Experimental results

Experiments find that HIO3 has a density of 4.6 g/cm³.